Laboratory data

Cu0.9769Mn0.0231 (290 K) was studied experimentally, and its density equals 8.8792 g/cm³.
As measured, FeCO3 (R-3c, siderite, from X-ray cell) is found to have a density of 3.937 g/cm³.